Na2HPO4(H2O)12 (at 535 nm, middle principal value) | lab-measured | refractive index 1.4389
LuAlO3 (Ce-activated, 298 K) | lab-measured | refractive index 1.94